Reported measurements

Q: What magnetic anisotropy constant has been measured for MnFe2O4 (298 K)?
A: -0.0038 MJ/m³.